{"formula": "Co0.1Fe2.9O4 (powder, inverse spinel)", "source": "lab-measured", "Curie temperature [°C]": 580}
{"formula": "Fe2O3 (γ, maghemite)", "source": "lab-measured", "Curie temperature [°C]": 675}
{"formula": "CoFe2O4 (Fd-3m, spinel)", "source": "lab-measured", "Curie temperature [°C]": 523}
{"formula": "MnAl (τ, L1_0, without carbon)", "source": "lab-measured", "Curie temperature [°C]": 380}
{"formula": "Fe0.942Si0.058 (3 wt% Si grain-oriented steel)", "source": "lab-measured", "Curie temperature [°C]": 750}
{"formula": "KV(Cr(CN)6) (crystalline)", "source": "lab-measured", "Curie temperature [°C]": 103}
{"formula": "Y3Fe5O12", "source": "lab-measured", "Curie temperature [°C]": 285}
{"formula": "Gd2Fe17", "source": "lab-measured", "Curie temperature [°C]": 207}